Laboratory data

Experiments find that Gd2O3 (film, epitaxial film on GaAs(001)) has a static permittivity of 10.

Experiments find that ZrO2 (tetragonal, orientation average) has a static permittivity of 39.8.

Experiment gives AgCN (at 10 kHz, 293 K) a static permittivity of 5.6.

Experiments find that BaTiO3 (film, at 1 GHz, doped with 1 mol% Y, epitaxial on LaAlO3) has a static permittivity of 576.

Experiment gives CdSe (6mm, constant stress, in the basal plane, 298 K) a static permittivity of 9.7.

Experiment gives PbMoO4 (I41/a, along c) a static permittivity of 40.6.

Experiment gives CsPbCl3 (100 kHz to 1 MHz, 300 K) a static permittivity of 14.37.

Experiments find that Pb0.85Ca0.15ZrO3 (ceramic) has a static permittivity of 79.

Experiments find that Y3Al5O12 (garnet, at microwave frequencies) has a static permittivity of 10.6.

Experiments find that Sr4NaLiNb10O30 (tungsten bronze, along c) has a static permittivity of 3000.

Experiment gives MgTiO3 (ceramic, at 1 MHz) a static permittivity of 16.

Experiment gives Bi6Zn2Nb4O21 (ceramic, monoclinic pyrochlore-type) a static permittivity of 80.

Experiments find that Bi0.7Na0.3Mg0.2Ti0.8O3 (film, perovskite, at 100 kHz, sol-gel polycrystalline film) has a static permittivity of 392.2.

Experiment gives CaBi4Ti4O15 (bismuth layer (Aurivillius), Mn-modified, free permittivity, approximate, 298 K) a static permittivity of 148.

Experiment gives SiO2 (quartz, SAW substrate) a static permittivity of 4.5.

Experiments find that Pb(Zr0.8Ti0.2)O3 (film, single-layer film, approximate) has a static permittivity of 98.

Experiments find that (PbMg0.3333Nb0.6667O3)0.67(PbTiO3)0.33 (poled, clamped (constant strain), in the basal plane) has a static permittivity of 1434.

Experiment gives ZrO2 (film, reactively sputtered) a static permittivity of 20.

Experiments find that TlI (temperature doubtful, printed as about 20 K) has a static permittivity of 20.4.

Experiments find that BeO (ceramic, at 25 GHz, 99.5% BeO ceramic, 1073 K) has a static permittivity of 6.7.

Experiment gives CaTiO3 (ceramic, approximate) a static permittivity of 170.

Experiment gives PbZr0.55Ti0.45O3 (ceramic, poled, K3 along poling axis, along c, 298 K) a static permittivity of 500.

Experiment gives K0.8Na0.2NbO3 (at 1 kHz, free (constant stress), poled along [001]C, along [001], 298 K) a static permittivity of 313.

Experiments find that Ca2Nb2O7 (constant strain (clamped), along c) has a static permittivity of 45.

Experiments find that KBr (300 K) has a static permittivity of 4.914.

Experiment gives Bi0.5Pb0.5Fe0.5Ti0.5O3 (ceramic, tetragonal perovskite, at 100 kHz, 298 K) a static permittivity of 117.44.

Experiment gives Pb0.45Ca0.55Fe0.5(Nb0.96Ta0.04)0.5O3 (ceramic, at microwave frequency) a static permittivity of 82.

Experiment gives KH2PO4 (at 100 kHz, along c, 298 K) a static permittivity of 20.3.

Experiment gives Si3N4 (amorphous, film, chemical vapour deposited) a static permittivity of 5.5.

Experiments find that PbZn0.3033Nb0.6067Ti0.09O3 (rhombohedral perovskite, constant stress (free), poled along [111], along [111], 298 K) has a static permittivity of 4100.

Experiment gives NaCl (powder, at 63 MHz, powder value converted to compact solid, 291 K) a static permittivity of 6.28.

Experiments find that Al2O3 (ceramic, 99.5% purity, at 10 MHz, 773 K) has a static permittivity of 10.2.